composition	linear thermal expansion coefficient (lab-measured) [10⁻⁶/K]
ZnS (standard grade, 300 K)	6.8
SiO2 (polycrystal, cristobalite, 293 to 873 K)	27
Fe (273 to 673 K)	14
La2Ce2O7 (ceramic, defect fluorite, 1473 K)	14
Pu (I4/mmm, δ', mean over phase range, on cooling)	-61
N2 (solid, 5 to 20 K)	200
SiO2 (α-quartz, along c, 298 K)	7.4
LaRu2 (1100 K)	12